Experiments find that W (isotropic average from single-crystal elastic constants, 80 K) has a shear modulus of 163 GPa. Experiment gives Ni (Fm-3m, polycrystal, fcc, 298 K) a shear modulus of 82 GPa.